Experimental results

[experimental] Si3N4 (amorphous, film, at 190.7 nm, 298 K): extinction coefficient = 0.273
[experimental] Na3AlF6 (film, at 248 nm): extinction coefficient = 0.007
[experimental] Al (film, at 400 nm, evaporated): extinction coefficient = 4.45
[experimental] Tl (at 633 nm): extinction coefficient = 2.41
[experimental] BeO (at 10600 nm): extinction coefficient = 0.59
[experimental] Ir (at 12398 nm): extinction coefficient = 60.62
[experimental] InSb (at 5000 nm): extinction coefficient = 0.091
[experimental] La (at 578 nm, in vacuum): extinction coefficient = 3.47